Experimental results

compound	melting point (measured) [°C]
SrTiO3	2080
Nd2Ge2O7 (incongruent, with decomposition)	1820
Cd(NO3)2(H2O)4 (orthorhombic)	59.4
Ti3O5 (incongruent)	1774